Ho (P63/mmc, A3) | lab-measured | unit cell a = 3.57 Å, c = 5.63 Å
EuAl3(BO3)4 (monoclinic C2) | lab-measured | unit cell a = 7.23 Å, b = 9.322 Å, c = 16.211 Å
NdSrFeO4 (I4/mmm, K2NiF4 type) | lab-measured | unit cell a = 3.846 Å, c = 12.594 Å
TlCoF3 (perovskite, cubic or pseudocubic cell) | lab-measured | unit cell a = 4.138 Å
YPrPbSi2S8 (trigonal) | lab-measured | unit cell a = 8.905 Å, c = 26.312 Å
Li2MnF5 (298 K) | lab-measured | unit cell b = 4.948 Å
CuInSe2 | lab-measured | unit cell a = 5.78 Å, c = 11.62 Å
PrSi2 (GdSi2 type, along b) | lab-measured | unit cell b = 4.16 Å
Na2SO4 (trigonal, high-temperature phase, stable above 241 C) | lab-measured | unit cell a = 5.4 Å, c = 7.27 Å
Ag7AsS6 (billingsleyite, synthetic) | lab-measured | unit cell a = 14.96 Å, b = 14.99 Å, c = 10.56 Å
Ca2Al2.9Fe0.1Si3O12(OH) (zoisite, natural, 298 K) | lab-measured | unit cell a = 16.212 Å, b = 5.555 Å, c = 10.034 Å
WCl6 (P-3m1, β) | lab-measured | unit cell a = 10.493 Å, c = 5.725 Å